Reported measurements

Measurements on Ca3Al2Si3O12 (grossularite) yield a density of 3.5 g/cm³.